The bandgap in SbNbO4 amounts to 3.1 eV. Nb0.875Ti0.125 is a metallic conductor, and has no bandgap.